Experimental results

composition, source, static permittivity
"SiO2 (amorphous, film, electron-beam deposited from SiH4 at 350 C substrate, composition not analysed)", measured, 3.61
"Gd2(MoO4)3 (unclamped, 298 K)", measured, 10